composition & method & unit cell \\
\hline
PtSb (P63/mmc, NiAs type, composition may deviate from nominal) & experiment & a = 4.13 Å, c = 5.47 Å \\